Values from experiment

- Na4Al3Si3O12Cl (sodalite, specific gravity, natural mineral): density (measured) 2.24 g/cm³
- BaFe12O19 (P63/mmc, M-type hexaferrite, X-ray density): density (measured) 5.28 g/cm³
- PdP0.67S1.33 (Pa-3, pyrite): density (measured) 5.65 g/cm³
- CdCl2 (given as specific gravity): density (measured) 4.047 g/cm³